Measured properties

TiC (Fm-3m, NaCl type, theoretical density from lattice constant, 298 K) | lab-measured | density 4.9 g/cm³
Al (technically pure, 298 K) | lab-measured | density 2.7 g/cm³
Ru (hex) | lab-measured | density 12 g/cm³
Ba2Fe(CN)6(H2O)6 | lab-measured | density 2.7 g/cm³
Nd4O4Se3 (directly measured density) | lab-measured | density 6.8 g/cm³
CdF2 (Fm-3m, fluorite, 297.65 K) | lab-measured | density 6.3 g/cm³
Ca2SnAl2Si6O16(OH)6 (P21/c, eakerite, X-ray density from cell) | lab-measured | density 2.9 g/cm³
PI3 (194 K) | lab-measured | density 4.3 g/cm³
UO (Fm-3m, NaCl type) | lab-measured | density 14 g/cm³
SnS | lab-measured | density 5.3 g/cm³
Sb2Te3 (rhombohedral) | lab-measured | density 6.5 g/cm³
Mg3N2 (body-centred cubic) | lab-measured | density 2.7 g/cm³
Pb7Sb8S19 (C2/c, heteromorphite) | lab-measured | density 5.9 g/cm³
Fe0.9Ni0.1 (bcc, 298 K) | lab-measured | density 7.9 g/cm³
Lu (printed as specific gravity) | lab-measured | density 9.8 g/cm³
Al2(PO4)(VO4)(H2O)6 (P2/m, metaschoderite, calculated from X-ray cell) | lab-measured | density 1.6 g/cm³